Task: give the experimental result for Nb3Sn (Pm-3n, A15, as-grown).
Answer: unit cell a = 5.295 Å

Q: What unit cell has been measured for Zn0.61Mn0.45Fe1.94O4 (Fd-3m, spinel)?
A: a = 8.466 Å.

Q: What unit cell has been measured for Mn0.253Pd0.747 (long-period antiphase-domain superstructure)?
A: a = 3.87 Å, c = 15.48 Å.

Task: give the experimental result for Cr3Se4 (monoclinic, NiAs-related, I2/m setting).
Answer: unit cell a = 6.32 Å, b = 3.62 Å, c = 11.77 Å

Task: give the experimental result for LiLuF4 (I41/a, scheelite).
Answer: unit cell a = 5.126 Å, c = 10.53 Å

Task: give the experimental result for NbSi2 (hexagonal).
Answer: unit cell c = 6.589 Å

Task: give the experimental result for Cu3AsS4 (enargite).
Answer: unit cell a = 6.41 Å, b = 7.42 Å, c = 6.15 Å

Q: What unit cell has been measured for Li2CdGeS4 (orthorhombic)?
A: a = 7.737 Å, b = 6.85 Å, c = 6.369 Å.

Q: What unit cell has been measured for Y3Al5O12 (garnet)?
A: a = 12.01 Å.

Q: What unit cell has been measured for Ba2Sm3F(SiO4)3 (P63/m, apatite)?
A: a = 9.77 Å, c = 7.111 Å.

Task: give the experimental result for Ba(Nd0.5Nb0.5)O3 (Fm-3m, (NH4)3FeF6 type ordered perovskite).
Answer: unit cell a = 8.54 Å

Task: give the experimental result for Ca9Ga(PO4)7 (trigonal).
Answer: unit cell a = 10.338 Å, c = 37.18 Å